Reported measurements

- CaSiO3 (293 K): density (lab-measured) 2.91 g/cm³
- NaBO2(H2O)2 (293 K): density (lab-measured) 1.91 g/cm³
- FeS2 (Pa-3, pyrite, from specific gravity of mineral): density (lab-measured) 5 g/cm³
- Sr3Ga3N5 (triclinic): density (lab-measured) 5.322 g/cm³
- YbCl3 (monoclinic, 298 K): density (lab-measured) 3.94 g/cm³
- NdAlO3 (perovskite, from unit-cell volume): density (lab-measured) 6.89 g/cm³
- LaB6 (simple cubic, CsCl-type): density (lab-measured) 4.712 g/cm³
- H2O (ice Ic, 100 K): density (lab-measured) 0.94 g/cm³
- Hf (293 K): density (lab-measured) 13.1 g/cm³
- Zr0.92Y0.16O2.08 (ceramic, cubic, nominal composition): density (lab-measured) 5.95 g/cm³
- Sn (printed as specific gravity): density (lab-measured) 7.3 g/cm³
- NaH3(SeO3)2 (P21/c, X-ray density, 298 K): density (lab-measured) 3.18 g/cm³
- CaMg0.247Fe0.706Mn0.046(CO3)2 (ankerite): density (lab-measured) 3.12 g/cm³
- Zn2B6O11(H2O)3.5 (powder): density (lab-measured) 2.8 g/cm³
- Ge3N4 (R-3, rhombohedral): density (lab-measured) 5.25 g/cm³
- Na2Sr2Al2PO4F9 (bøggildite): density (lab-measured) 3.66 g/cm³